[experimental] Mo0.06U0.94 (γ, chemical interdiffusion, for Mo): diffusion prefactor D0 = 20 cm²/s
[experimental] Y2O3 (C-type, undoped, oxygen pressure 150 Torr, for O, 1373 to 1773 K): diffusion prefactor D0 = 7.3e-06 cm²/s
[experimental] W (for Co, 1365 to 1533 K): diffusion prefactor D0 = 4.3 cm²/s
[experimental] PbSe (1e+18 carriers per cm³, for Sb): diffusion prefactor D0 = 0.34 cm²/s
[experimental] Ti (β, chemical diffusion, 2 at% Pu, for Pu, 1173 to 1373 K): diffusion prefactor D0 = 0.00094 cm²/s
[experimental] Cu (interdiffusion, dilute limit, for Sb, 919 to 1040 K): diffusion prefactor D0 = 0.82 cm²/s
[experimental] Ti (γ, chemical diffusion, 5 at% U, for U, 1223 to 1348 K): diffusion prefactor D0 = 0.00046 cm²/s
[experimental] Si (for Sb): diffusion prefactor D0 = 4.6 cm²/s
[experimental] Ti3Al (P63/mmc, D0_19, for Fe): diffusion prefactor D0 = 20 cm²/s
[experimental] ZrC (for Zr): diffusion prefactor D0 = 667000 cm²/s
[experimental] Co (for O, 1323 to 1573 K): diffusion prefactor D0 = 68 cm²/s
[experimental] GaAs (for Co, 1023 to 1323 K): diffusion prefactor D0 = 0.12 cm²/s
[experimental] AgCl (for Ca, 533 to 713 K): diffusion prefactor D0 = 0.27 cm²/s
[experimental] Al (for Na, 463 to 543 K): diffusion prefactor D0 = 0.0003 cm²/s
[experimental] NaCl (for Au): diffusion prefactor D0 = 0.2 cm²/s
[experimental] Cu (Fm-3m, fcc, tracer impurity, for Rh): diffusion prefactor D0 = 3.3 cm²/s
[experimental] Si (intrinsic diffusivity, low B concentration, for B): diffusion prefactor D0 = 0.77 cm²/s
[experimental] Cu0.85Zn0.15 (α, chemical interdiffusion coefficient, for Zn, 973 to 1183 K): diffusion prefactor D0 = 0.21 cm²/s
[experimental] Ti (Im-3m, β (bcc), low-temperature range of non-Arrhenius data, for Fe, 1173 to 1523 K): diffusion prefactor D0 = 0.0078 cm²/s
[experimental] SiO2 (amorphous, for B): diffusion prefactor D0 = 0.00036 cm²/s
[experimental] LaNi5H6 (for H): diffusion prefactor D0 = 8.8e-05 cm²/s
[experimental] Zr (polycrystal, β, for Zr, 1173 to 1473 K): diffusion prefactor D0 = 0.0001 cm²/s
[experimental] InSb (bulk section of profile, for Au, 413 to 783 K): diffusion prefactor D0 = 0.0007 cm²/s
[experimental] LiAl11O17 (β-alumina, for Li, in the basal plane, 473 to 673 K): diffusion prefactor D0 = 0.0014 cm²/s